Values from experiment

By experiment, one obtains for Na2Al2Si3O10(H2O)2 (Fdd2, natrolite, calculated from X-ray cell) a density of 2.25 g/cm³.
Measurements on Zr (polycrystal, made from sponge Zr) yield a density of 6.51 g/cm³.